composition	unit cell (measured)
PbWO4 (I41/a, H0_4)	a = 5.45 Å, c = 12.03 Å
Hf3Ge2 (P4/mbm, U3Si2 type)	a = 7.06 Å, c = 3.72 Å
U (A20)	a = 2.852 Å, b = 5.865 Å, c = 4.945 Å
Ga0.25In0.75(CN)3 (powder)	a = 5.537 Å
Os (hexagonal)	a = 2.74 Å, c = 4.33 Å
FePO4(H2O)2 (strengite)	a = 9.82 Å, b = 10.07 Å, c = 8.67 Å
Au9In4 (P-43m, Al4Cu9 type)	a = 9.829 Å
Fe23Zr6 (Fm-3m)	a = 11.69 Å
Ca(AuF6)2 (P-4, powder)	a = 5.019 Å, c = 8.428 Å
GdSi1.66 (P6/mmm, AlB2 type)	a = 3.877 Å, c = 4.172 Å
VPO4F (monoclinic)	a = 7.155 Å, b = 7.101 Å, c = 7.116 Å
Fe3C (cementite, orthorhombic)	a = 4.526 Å, b = 5.087 Å, c = 6.744 Å
BaSO4 (orthorhombic)	a = 8.881 Å, b = 5.452 Å, c = 7.154 Å
ZnSb2O6 (P42/mnm, ordonezite)	c = 9.265 Å
CuBiS2 (emplectite (F5_6))	a = 6.13 Å, b = 3.89 Å, c = 14.51 Å
Ba(Er0.5U0.5)O3 (Fm-3m, (NH4)3FeF6 type ordered perovskite)	a = 8.67 Å